Laboratory data

[experimental] SiC (P63mc, 6H, n-type, N impurity 1e17 per cm3, in the basal plane, 300 K): thermal conductivity = 4.9 W/(cm K)
[experimental] Co0.07Fe2.93O4 (annealed, vacancy concentration 8e18 cm-3, 188.29 K): thermal conductivity = 0.046 W/(cm K)
[experimental] Zr (purity at least 99.9%, 1400 K): thermal conductivity = 0.275 W/(cm K)
[experimental] Ag0.972Pt0.028 (polycrystal, annealed): thermal conductivity = 2.2 W/(cm K)
[experimental] Be3Al2Si6O18 (P6/mcc, beryl, aquamarine variety, along c, 359.1 K): thermal conductivity = 0.0544 W/(cm K)
[experimental] Ge (lattice part, 77 K): thermal conductivity = 3 W/(cm K)
[experimental] BaO (Fm-3m, rocksalt, 298 K): thermal conductivity = 0.023 W/(cm K)
[experimental] Cu2O (99.9% pure, crystals with polycrystalline interface, 196.9 K): thermal conductivity = 0.0625 W/(cm K)
[experimental] KH2PO4 (194.1 K): thermal conductivity = 0.0139 W/(cm K)
[experimental] Pr (α, 298 K): thermal conductivity = 0.125 W/(cm K)
[experimental] Al0.67Ga0.33As: thermal conductivity = 0.16 W/(cm K)
[experimental] KH2AsO4 (below Curie temperature, along c, 71.6 K): thermal conductivity = 0.0455 W/(cm K)